Reported measurements

Experiments find that Al2(PO4)(VO4)(H2O)6 (metaschoderite) has a unit cell of b = 14.9 Å.
Experiments find that NdSBr (monoclinic, P21/b setting, unique axis c) has a unit cell of a = 6.94 Å, b = 6.91 Å, c = 7.05 Å.
Experiment gives VSbO4 (P42/mnm, rutile type) a unit cell of a = 4.58 Å, c = 3.06 Å.
Experiments find that SrTiO3 (cubic) has a unit cell of a = 3.907 Å.
Experiments find that YbGaMgO4 (R-3m, (1,1)-type) has a unit cell of c = 25.13 Å.
Experiment gives Na3Mn(PO4)(CO3) (sidorenkite, unique axis c setting, gamma 90.16 deg) a unit cell of a = 8.997 Å, b = 5.163 Å, c = 6.741 Å.
Experiments find that GeSe0.6Te0.4 (hexagonal, 679 K) has a unit cell of a = 3.878 Å, c = 15.91 Å.
Experiments find that Cu12Sb4S13 (I-43m, tetrahedrite) has a unit cell of a = 10.391 Å.